Laboratory data

Task: give the experimental result for Ga0.5In0.5P (R3m, film, CuPt-type ordered, direct, partially ordered alloy, grown at 700 C, electroreflectance, 15 K).
Answer: band gap 1.89 eV

Task: give the experimental result for InP (F-43m, zincblende, direct, zero-pressure value of fit to pressure data, absorption and luminescence, 298 K).
Answer: band gap 1.37 eV

Q: What band gap has been measured for SiC (P63mc, 6H, 298 K)?
A: 3.09 eV.

Task: give the experimental result for Cu2Tl2SnS4 (orthorhombic).
Answer: band gap 1.4 eV

Q: What band gap has been measured for SiC (P63mc, 6H, low temperature)?
A: 3.02 eV.

Task: give the experimental result for LiNbO3 (congruent crystal).
Answer: band gap 3.72 eV

Task: give the experimental result for Ga2Se3 (β, electrical, 300 K).
Answer: band gap 1.98 eV

Task: give the experimental result for SiC (P63mc, 2H, indirect, exciton energy gap (exciton binding energy not added), low temperature, optical absorption and luminescence).
Answer: band gap 3.33 eV